ThB is a metallic conductor, and has no band gap. RhTh is metallic, so its band gap is 0 eV.